Reported measurements

[measured] AgI (in the basal plane, 273 K): linear thermal expansion coefficient = 0.1 10⁻⁶/K
[measured] TiO2: linear thermal expansion coefficient = 8.5 10⁻⁶/K
[measured] CaB6 (Pm-3m, CaB6 type, mean value): linear thermal expansion coefficient = 5.64 10⁻⁶/K
[measured] SiC (alpha, 293 K): linear thermal expansion coefficient = 3.3 10⁻⁶/K
[measured] Al6Si2O13 (ceramic, mullite, not stated whether mean up to T, 1773 K): linear thermal expansion coefficient = 5.3 10⁻⁶/K
[measured] Y (along c, 300 K): linear thermal expansion coefficient = 19.2 10⁻⁶/K
[measured] HoB4 (ceramic, quasi-isotropic mean, pressed and sintered, 293 to 1273 K): linear thermal expansion coefficient = 7.85 10⁻⁶/K
[measured] Cs (Im-3m, bcc, 293 K): linear thermal expansion coefficient = 97.2 10⁻⁶/K
[measured] As (along c, 298 K): linear thermal expansion coefficient = 47.2 10⁻⁶/K
[measured] SiC (nominal value, 300 K): linear thermal expansion coefficient = 3 10⁻⁶/K
[measured] W (300 K): linear thermal expansion coefficient = 3.95 10⁻⁶/K
[measured] LiAlSi2O6 (ceramic, beta-spodumene, 298 to 1273 K): linear thermal expansion coefficient = 1 10⁻⁶/K
[measured] BaNdCo1.8Fe0.2O6 (double perovskite, oxygen-deficient (O6-delta), high-temperature range, may include chemical expansion, 623 to 1273 K): linear thermal expansion coefficient = 21.9 10⁻⁶/K
[measured] Al2O3 (ceramic, 99% alumina substrate): linear thermal expansion coefficient = 7.2 10⁻⁶/K
[measured] SiC (polycrystal, α, sublimed, coarse-grained, oriented, 298 to 1523 K): linear thermal expansion coefficient = 4.51 10⁻⁶/K
[measured] CuAl: linear thermal expansion coefficient = 11.9 10⁻⁶/K